{"formula": "Tm3Al5O12 (Ia-3d, garnet)", "source": "measured", "density [g/cm³]": 6.48}
{"formula": "(ZrO2)0.97(Y2O3)0.03 (P42/nmc, ceramic, tetragonal, over 99% dense, sintered at 1450 C)", "source": "measured", "density [g/cm³]": 6.06}